CaAl2Si2O8 (anorthite, 295 K) by measurement -> thermal conductivity 1.68 W/(m K)
Y3Al5O12 (ceramic) by measurement -> thermal conductivity 11.7 W/(m K)
C (graphite, pyrolytic, along c, 300 K) by measurement -> thermal conductivity 5.71 W/(m K)
Pd (273 K) by measurement -> thermal conductivity 75.1 W/(m K)
Ag0.497Pd0.503 by measurement -> thermal conductivity 33 W/(m K)
Cu3AsS4 (300 K) by measurement -> thermal conductivity 3.02 W/(m K)
Se (metallic, 293 K) by measurement -> thermal conductivity 2.5 W/(m K)
Si (Fd-3m, diamond, 298 K) by measurement -> thermal conductivity 126 W/(m K)
Au (pure, 293 K) by measurement -> thermal conductivity 312 W/(m K)
MgO (cubic) by measurement -> thermal conductivity 36 W/(m K)
Al6Si2O13 (ceramic, mullite, dense ceramic) by measurement -> thermal conductivity 4.8 W/(m K)
Ho (in the basal plane, 300 K) by measurement -> thermal conductivity 14 W/(m K)